formula & method & linear thermal expansion coefficient [10⁻⁶/K] \\
\hline
Gd & experiment & 8.28 \\
Al (electroplated, 298 K) & experiment & 22.7 \\